compound	Young's modulus (lab-measured) [GPa]
Si3N4 (film)	260
MnSi1.73	160
C (film, diamond, polycrystalline HFCVD coating on W or SiC fibre cores)	880
Si3N4 (whisker, along whisker axis)	380
V (Im-3m, bcc, 293 K)	126.7
BeO (ceramic, hot pressed)	400
Fe (fiber or wire, along its axis)	220
Cd (P63/mmc, hcp, along c)	28
SiC (ceramic, α, sintered, 97% dense, 298 K)	403
Ti (polycrystal)	113.76
TiB2 (ceramic, 293 K)	538
Si3N4 (ceramic, hot-pressed with Y2O3 sintering aid, 298 K)	310